## Ge (acceptor, after plastic deformation, for divacancy)
Experimental results
defect level above the valence band: 0.1 eV

## GaN (acceptor, one of five Zn levels, for Zn)
Experimental results
defect level above the valence band: 0.48 eV

## C (diamond, acceptor, synthetic B-doped diamond, for B)
Experimental results
defect level above the valence band: 0.35 eV

## ZnSe (Cr 2+/1+ level, optical ionization energy from fit to photoionization spectrum, for Cr, 4 K)
Experimental results
defect level above the valence band: 2.223 eV

## Si (first acceptor level, for Zn)
Experimental results
defect level above the valence band: 0.31 eV

## Ge (acceptor, -/0 transition, level H2, p-type, for substitutional Cu-interstitial Cu pair)
Experimental results
defect level above the valence band: 0.09 eV

## Si (acceptor, optical ionisation energy, about 1e16 dopants per cm3, for In, 4.2 K)
Experimental results
defect level above the valence band: 0.154 eV

## C (Fd-3m, diamond, acceptor, substitutional, centre of level, for B)
Experimental results
defect level above the valence band: 0.4 eV

## Si (donor, substitutional, for Pd)
Experimental results
defect level above the valence band: 0.3 eV

## Si (interstitial Fe at first-neighbour site, for Fe-In pair)
Experimental results
defect level above the valence band: 0.27 eV

## GaAs (shallow acceptor, approximate value, for Ge)
Experimental results
defect level above the valence band: 0.04 eV

## GaAs (acceptor, As site, for Pb)
Experimental results
defect level above the valence band: 0.12 eV

## SiC (film, 6H, shallow boron acceptor level, epitaxial layers, for B)
Experimental results
defect level above the valence band: 0.39 eV

## GaAs (acceptor, at 0 K, for Fe)
Experimental results
defect level above the valence band: 0.52 eV

## Si (electron-irradiated p-type Czochralski, for Ci-Oi pair)
Experimental results
defect level above the valence band: 0.33 eV

## GaN (acceptor, radiation defect, for Ga vacancy)
Experimental results
defect level above the valence band: 1 eV